- CsBr (286 K): pressure derivative of the bulk modulus (experimental) 5.4
- NaF (Fm-3m, rock salt, adiabatic modulus, isothermal pressure derivative, 300 K): pressure derivative of the bulk modulus (experimental) 5.2
- Cs2S: pressure derivative of the bulk modulus (experimental) 16
- Tl: pressure derivative of the bulk modulus (experimental) 5.3